compound	refractive index (measured)
NH4Al(SO4)2(H2O)12 (Pa-3, at 486 nm)	1.4648
CaTiO3 (at 589 nm, perovskite, optically isometric, stabilised by a few per cent calcium aluminate in solid solution)	2.38
NaNH4SeO4(H2O)2 (at 632.8 nm, phase I, orthorhombic, along a, 296 K)	1.4902
(CaO)2(Al2O3)(H2O)8 (at 589 nm, α1, along c)	1.505
TiO2 (film, evaporated in oxygen)	2.3
BiF3 (at 589 nm, only one index listed)	1.86
CaCO3 (Pnma, at 643 nm, aragonite, greatest principal value, 291 K)	1.6824
In2O3	1.9
CaF2 (Fm-3m, at 2000 nm, fluorite)	1.425
MgCO3 (at 589 nm, trigonal, greatest principal value)	1.7
SiO2 (amorphous, at 589 nm, silica glass (lechatelierite))	1.458
Rb2Co(SO4)2(H2O)6 (at 589 nm, middle principal value, 298 K)	1.4916
LiInS2 (at 1600 nm, as-grown, greatest principal value)	2.1538
InP (optical region)	3.1
AgGaSe2 (I-42d, chalcopyrite)	2.8
Mn2NaH(SiO3)3 (at 589 nm, serandite, middle principal value)	1.682
LiNbO3 (at 435.8 nm, doped with 5 mol% MgO, Li/Nb = 0.97, along c)	2.2802
InAs (in transparent region)	3.4
BaF2 (at 5000 nm)	1.46
KAl3Si3O10(OH)2 (at 589.3 nm, muscovite, typical value, varies between samples, least principal value)	1.5601
TiO2 (film)	2.55
MgAl2O4 (Fd-3m, spinel, natural gem)	1.72
KCa4FSi8O20(H2O)8 (at 589 nm, apophyllite, in the basal plane)	1.5418
Ti (at 10600 nm, from measured 2nk/λ and k²-n², 300 K)	9.8665
Te (at 4000 nm, greatest principal value)	6.37
Ta (at 1600 nm, bulk)	2
NaAl(WO4)2 (at 589 nm, least principal value)	1.658
NaAlSi3O8 (P-1, at 589 nm, albite, natural, Ab 98.0 mol%, greatest principal value)	1.539
Ca2Fe2Si5O14(OH) (P-1, at 589 nm, babingtonite, least principal value)	1.72
Ca5(PO4)3F (P63/m, at 589 nm, fluorapatite, natural crystal, sodium light presumed, along c)	1.631
SiC (at 671 nm, α, in the basal plane)	2.627
TiN (film, at 650 nm)	1.39